Reported measurements

Task: give the experimental result for K6Al4Si8O25(H2O) (P21, lithosite, calculated from X-ray cell).
Answer: density 2.54 g/cm³

Task: give the experimental result for Pb4(CO3)2(SO4)(OH)2 (macphersonite, calculated from X-ray cell).
Answer: density 6.48 g/cm³